GaN (acceptor, for Mg) by measurement -> defect level above the valence band 200 meV
GaN (acceptor, -/0 transition level, Ga site, for Mg) by measurement -> defect level above the valence band 223 meV
Ge (acceptor, for divacancy-hydrogen complex (V2H)) by measurement -> defect level above the valence band 72 meV
GaN (acceptor, approximate, from tentatively identified discrete pair lines, for Mg) by measurement -> defect level above the valence band 270 meV
GaAs (acceptor, for Zn, 20 K) by measurement -> defect level above the valence band 30.6 meV
GaN (acceptor, approximate, for Mg) by measurement -> defect level above the valence band 200 meV
InP (shallow acceptor, for Zn) by measurement -> defect level above the valence band 47 meV
La2CuO4 (acceptor, lightly Sr-doped, for Sr) by measurement -> defect level above the valence band 19 meV
GaN (acceptor, approximate, for Mg) by measurement -> defect level above the valence band 170 meV
ZnTe (acceptor, for Au) by measurement -> defect level above the valence band 277 meV
ZnSe (film, acceptor, approximate, LPE and OMCVD grown, for N) by measurement -> defect level above the valence band 110 meV
SiC (P63mc, 6H, deep acceptor, tentative assignment, thermal emission activation energy, for boron-silicon antisite complex) by measurement -> defect level above the valence band 670 meV
CdS (acceptor, for P) by measurement -> defect level above the valence band 600 meV
SiC (R3m, 15R, acceptor, cubic-like site, for Al) by measurement -> defect level above the valence band 230 meV
GaSb (doubly ionizable acceptor, first ionization state, for native lattice defect, 2 K) by measurement -> defect level above the valence band 34.5 meV
SiC (6H, acceptor, k1 site, thermal activation energy, tentative assignment, for Al, 150 to 320 K) by measurement -> defect level above the valence band 245 meV
GaN (acceptor, for Mg) by measurement -> defect level above the valence band 170 meV
ZnSe (acceptor, ion-implanted, from free-to-acceptor emission, for Li, 77 K) by measurement -> defect level above the valence band 110 meV
GaSb (double acceptor, second level, identification tentative, for native defect (Ga antisite or Ga vacancy-Ga antisite complex)) by measurement -> defect level above the valence band 80 meV
GaN (acceptor, for Ca) by measurement -> defect level above the valence band 169 meV
Ge (acceptor, for Tl) by measurement -> defect level above the valence band 13 meV
GaN (acceptor, approximate, for Mg) by measurement -> defect level above the valence band 250 meV
GaAs (acceptor, shallowest reported, for Mg, 300 K) by measurement -> defect level above the valence band 28 meV
CdTe (acceptor, substitutional on Cd site, for Cu) by measurement -> defect level above the valence band 146 meV